AsOsZr has an energy gap of 0 eV. It is a metal. IrOs3 is a metal ($E_g$ = 0 eV). For B2OsSc, the energy gap is zero. Cr3Os is a metal, with no energy gap. YOs3B2 has an energy gap of 0 eV. It is a metal. Consider osmium monosilicide (OsSi), which has an energy gap of around 0.34 eV.